Values from experiment

| formula | hole mass [m_e], experimental |
|---|---|
| ZnSe | 0.78 |